Laboratory data

Q: What exciton binding energy has been measured for Ne (film, solid, n = 1, j = 3/2 exciton, gap minus n = 1 energy, 8 K)?
A: 4.22 eV.